The band gap is 0.69 eV for Te2I and 1.8 eV for Pb5S2I6.